{"formula": "BaTi(S2O7)3", "source": "lab-measured", "unit cell": "a = 7.101 Å, b = 13.072 Å, c = 18.082 Å"}